Experimental results

| composition | refractive index, measured |
|---|---|
| Nb0.5Ti0.5 (at 3000 nm, annealed) | 6.19 |
| MgF2 (at 1064 nm, in the basal plane) | 1.37 |
| NaCl (Fm-3m, at 589 nm, rock salt, relative to air, 293 K) | 1.5443 |
| C (diamond) | 2.43 |
| Fe2(SO4)3 (at 589 nm, h, middle principal value) | 1.756 |
| FeWO4 (P2/c, ferberite, in infrared light, least principal value) | 2.255 |
| Gd3Ga5O12 (Nd-doped) | 1.943 |
| SiO2 (at 99206 nm, quartz, in the basal plane, 298 K) | 2.1269 |
| LiGaO2 (at 620 nm, greatest principal value) | 1.7617 |
| K2SiF6 (at 589 nm, hieratite, cubic) | 1.347 |
| Si (amorphous, film, at 632.8 nm, rf-sputtered) | 3.88 |
| SiO2 (at 589 nm, α-quartz, average over crystal directions) | 1.5485 |
| KCu3(SO4)2OCl (Pna21, at 589 nm, kamchatkite, greatest principal value) | 1.759 |
| SiO2 (at 10000 nm, quartz, in the basal plane) | 2.6653 |
| NaCa4(Al9Si27O72)(H2O)30 (at 589 nm, stilbite, middle principal value) | 1.498 |
| CaY(CO3)2F (at 589 nm, synchysite-(Y), along c) | 1.73 |
| LiTaO3 (R3c, at 1600 nm, along c, 298 K) | 2.1213 |
| Na6Te(MoO4)6(H2O)22 (at 589 nm, middle principal value) | 1.662 |
| Nb0.5Ti0.5 (at 3000 nm, not annealed) | 5.9 |
| MoO3 (at 589 nm, parallel to b, least principal value) | 1.88 |
| SbSI (at 633 nm, II (ferroelectric), along a, 285 K) | 2.87 |
| Sc2O3 (film, at 900 nm) | 1.86 |
| Al2(SO4)2(OH)2(H2O)9 (at 589 nm, lapparentite, greatest principal value) | 1.484 |
| CaY2(CO3)4(H2O)6 (at 589 nm, kimuraite-(Y), natural mineral, Y 75% of rare earths, greatest principal value) | 1.626 |